Reported measurements

Task: give the experimental result for CaCl2(H2O)6 (antarcticite, incongruent).
Answer: melting point 30.08 °C